Measurements on Nb2N (293 to 1273 K) yield a linear thermal expansion coefficient of 3.26 10⁻⁶/K.